Measured properties

## Hg (rhombohedral, corrected for zero-point energy)
Experimental results
cohesive energy: 0.67 eV per atom

## B (heat of sublimation at 300 K, 300 K)
Experimental results
cohesive energy: 5.6 eV per atom

## V2O3 (heat of atomization of crystalline solid)
Experimental results
cohesive energy: 6.2 eV per atom

## SnCl2
Experimental results
cohesive energy: 3.13 eV per atom

## U (0 K)
Experimental results
cohesive energy: 5.405 eV per atom

## Xe (solid)
Experimental results
cohesive energy: 0.16 eV per atom

## Mg (P63/mmc, hcp, 298 K)
Experimental results
cohesive energy: 1.5 eV per atom

## Nb (0 K)
Experimental results
cohesive energy: 7.96 eV per atom

## Zr
Experimental results
cohesive energy: 6.316 eV per atom

## Dy (P63/mmc, hcp)
Experimental results
cohesive energy: 3.04 eV per atom

## SrBr2
Experimental results
cohesive energy: 3.83 eV per atom

## Rh (standard enthalpy of sublimation)
Experimental results
cohesive energy: 5.754 eV per atom

## Hg (solid, at the melting point, 234.3 K)
Experimental results
cohesive energy: 0.69 eV per atom

## Sn (tetragonal)
Experimental results
cohesive energy: 3.14 eV per atom

## C
Experimental results
cohesive energy: 7.36 eV per atom

## As2Se3
Experimental results
cohesive energy: 2.93 eV per atom

## HfO2 (monoclinic, 0 K)
Experimental results
cohesive energy: 7.6959 eV per atom

## Cs (sublimation energy)
Experimental results
cohesive energy: 0.84 eV per atom

## Cu (heat of sublimation)
Experimental results
cohesive energy: 3.53 eV per atom

## TaC (Fm-3m, NaCl type)
Experimental results
cohesive energy: 8.49 eV per atom

## F2 (solid, at melting point, not 0 K)
Experimental results
cohesive energy: 0.87 eV per atom

## Ta (bcc, heat of sublimation)
Experimental results
cohesive energy: 8.02 eV per atom

## Kr (Fm-3m, fcc)
Experimental results
cohesive energy: 0.12 eV per atom

## MoTe2
Experimental results
cohesive energy: 4.05 eV per atom